Pb3Zr5 has a band gap of 0 eV. It is a metal.

Os2Zr is a metal (Eg = 0 eV).